Values from experiment

By experiment, one obtains for PtS2 a cohesive energy of 4.25 eV per atom.
By experiment, one obtains for Ni (extrapolated to 0 K) a cohesive energy of 4.44 eV per atom.
By experiment, one obtains for Y a cohesive energy of 4.4 eV per atom.
By experiment, one obtains for Xe (fcc, low temperature) a cohesive energy of 0.17 eV per atom.